Rb2Ag2GeSe4 is a semiconductor whose energy gap is approximately 1.83 eV.

Cs2AgTlBr6 exhibits an energy gap of around 0.95 eV.

Ag2HgSnS4 ($E_g$ = 1.38 eV) is a semiconductor.

For Cs2AgSbBr6, the energy gap is 1.64 eV.